UPt₄Ge₁₂ is a metal ($E_g$ = 0 eV). GaPt has a band gap of 0 eV. It is a metal.